Reported measurements

composition	effective paramagnetic moment (experimental) [μB]
CrSO4(H2O)6 (Curie-Weiss fit, for Cr, 54 to 400 K)	4.82
Co (Fm-3m, β, for Co)	3.15